Experimental results

Sn (I41/amd, β-Sn, body-centred tetragonal, along [001]) | measured | Young's modulus 67.6 GPa
Al (298 K) | measured | Young's modulus 68.65 GPa
Al (along [001]) | measured | Young's modulus 63.7 GPa
Si3N4 (film, approximate, LPCVD film) | measured | Young's modulus 270 GPa
C (Fd-3m, diamond, approximate) | measured | Young's modulus 1000 GPa
Ta (polycrystal, powder metallurgy, read from smoothed curve) | measured | Young's modulus 188 GPa
Be (bulk material, commercial purity, 298 K) | measured | Young's modulus 310 GPa
Au (Fm-3m, fcc) | measured | Young's modulus 82.7 GPa
Co (hcp) | measured | Young's modulus 206 GPa
SiC (ceramic, mixed 4H/6H, powder with 1.69 wt% O, 3.20 g/cm3) | measured | Young's modulus 453 GPa
W (fibre, tensile modulus) | measured | Young's modulus 400 GPa
CrN (cubic) | measured | Young's modulus 400 GPa
Si3N4 (amorphous, film) | measured | Young's modulus 222 GPa
Ti0.497Ni0.503 (martensite, shape-memory fiber) | measured | Young's modulus 26.3 GPa
Pt (drawn) | measured | Young's modulus 166.85 GPa
Ag (Fm-3m, fcc, 293 K) | measured | Young's modulus 74 GPa
Rb (quasi-isotropic, 298 K) | measured | Young's modulus 1.85 GPa
Y3Fe5O12 (garnet) | measured | Young's modulus 200 GPa
ZrO2 (cubic, 298 K) | measured | Young's modulus 220 GPa
Fe3Al (Fm-3m, DO3) | measured | Young's modulus 140 GPa
SmS (Fm-3m, NaCl type, along [110]) | measured | Young's modulus 77.22 GPa
SiO2 (α-quartz, in the basal plane) | measured | Young's modulus 76 GPa
Ni (annealed) | measured | Young's modulus 202 GPa
Co (Fm-3m, polycrystal, fcc, annealed, 1173 K) | measured | Young's modulus 145 GPa